{"formula": "BiBO3 (monoclinic)", "source": "experimental", "monoclinic angle β [°]": 108.91}
{"formula": "Ba2YbAlO5 (monoclinic)", "source": "experimental", "monoclinic angle β [°]": 117.5}
{"formula": "CrTiF5 (monoclinic)", "source": "experimental", "monoclinic angle β [°]": 125.2}
{"formula": "PbWO4 (III (high-pressure form))", "source": "experimental", "monoclinic angle β [°]": 90.57}
{"formula": "(La0.20Sm0.20Dy0.21Er0.20Nd0.19)2O3 (powder, B-type monoclinic, annealed at 1100 C)", "source": "experimental", "monoclinic angle β [°]": 100.62}
{"formula": "Pb6Bi2S9 (aschamalmite)", "source": "experimental", "monoclinic angle β [°]": 91}
{"formula": "TlAsS2 (monoclinic)", "source": "experimental", "monoclinic angle β [°]": 104.2}
{"formula": "Ba3Sn2S7 (monoclinic)", "source": "experimental", "monoclinic angle β [°]": 100.77}